Laboratory data

Experiments find that Sn2P2S6 (congruent) has a melting point of 790 °C.

Experiments find that Dy(NO3)3(H2O)5 (melts in its water of hydration) has a melting point of 88.6 °C.

Experiments find that Li2Nb28O71 has a melting point of 1268 °C.

Experiments find that CeC2 has a melting point of 2290 °C.

Experiment gives Rb2SeO4 a melting point of 1050 °C.

Experiment gives MnS a melting point of 1615 °C.

Experiments find that SbI3 has a melting point of 171 °C.

Experiment gives Ca2Al2SiO7 (gehlenite, congruent) a melting point of 1590 °C.

Experiments find that Ni0.889Cr0.111 has a melting point of 1427 °C.

Experiments find that Al6Si2O13 (mullite, congruent) has a melting point of 1890 °C.

Experiments find that XeO3F2 (solid) has a melting point of -54.1 °C.

Experiments find that CoGeTe (incongruent, approximate) has a melting point of 725 °C.